Researchers measured BeF2 (amorphous) and found that its linear thermal expansion coefficient is 4 10⁻⁶/K.

When KAl3Si3O10(OH)2 (muscovite, parallel to cleavage plane, in the basal plane, 273 to 373 K) is measured, the linear thermal expansion coefficient is 8.5 10⁻⁶/K.

When Re (P63/mmc, hcp, 293 to 1273 K) is measured, the linear thermal expansion coefficient is 6.8 10⁻⁶/K.

When Nb (polycrystal, 293 to 1773 K) is measured, the linear thermal expansion coefficient is 10 10⁻⁶/K.

When TiO2 (brookite, along c, 1173 K) is measured, the linear thermal expansion coefficient is 10.5 10⁻⁶/K.

When SiO2 (high quartz, along c, 873 to 1173 K) is measured, the linear thermal expansion coefficient is -3 10⁻⁶/K.

Researchers measured LaAlO3 (pseudocubic perovskite) and found that its linear thermal expansion coefficient is 10 10⁻⁶/K.

Researchers measured AlSb (300 K) and found that its linear thermal expansion coefficient is 4.88 10⁻⁶/K.

When Hg0.8Cd0.2Te (225 K) is measured, the linear thermal expansion coefficient is 5.3 10⁻⁶/K.

When Zr (mean up to 100 C) is measured, the linear thermal expansion coefficient is 5.2 10⁻⁶/K.

Researchers measured Sm(Co0.80Cu0.20)5 (polycrystal, oriented sintered magnet, along c) and found that its linear thermal expansion coefficient is 10.97 10⁻⁶/K.

When SrF2 (cubic) is measured, the linear thermal expansion coefficient is 18.1 10⁻⁶/K.

When Al2TiO5 (ceramic, microcracked sintered ceramic, no additives, 298 to 1723 K) is measured, the linear thermal expansion coefficient is 0.87 10⁻⁶/K.

When C (Fd-3m, diamond, at 273 or 293 K) is measured, the linear thermal expansion coefficient is 1 10⁻⁶/K.

When TaC (Fm-3m, fcc B1, 298 K) is measured, the linear thermal expansion coefficient is 5.5 10⁻⁶/K.

When La0.9Sr0.1Ga0.8Mg0.2O2.85 (300 to 1073 K) is measured, the linear thermal expansion coefficient is 10.4 10⁻⁶/K.

When Ti (polycrystal, commercially pure, 99.5% Ti, annealed, 294 to 373 K) is measured, the linear thermal expansion coefficient is 8.7 10⁻⁶/K.

Researchers measured (Al2O3)0.626(SiO2)0.374 (ceramic, mullite, sintered, 74 wt% Al2O3, 303 to 673 K) and found that its linear thermal expansion coefficient is 4 10⁻⁶/K.

Researchers measured La0.3Sr0.7CoO3 (oxygen content 3-delta, 640 to 1020 K) and found that its linear thermal expansion coefficient is 28.8 10⁻⁶/K.

When CaF2 (300 K) is measured, the linear thermal expansion coefficient is 18.9 10⁻⁶/K.

When Zn (along c, 210 K) is measured, the linear thermal expansion coefficient is 65.4 10⁻⁶/K.

When HfO2 (monoclinic, along c, 293 to 1073 K) is measured, the linear thermal expansion coefficient is 11.1 10⁻⁶/K.

Researchers measured Pu (α, perpendicular to c and b, 294 to 377 K) and found that its linear thermal expansion coefficient is 66 10⁻⁶/K.

When Gd2(MoO4)3 (along b, 313 K) is measured, the linear thermal expansion coefficient is 16.7 10⁻⁶/K.